formula	core-level binding energy (experimental) [eV]
CsPbBr3 (film, cubic perovskite, 3d3/2, for Cs)	738.5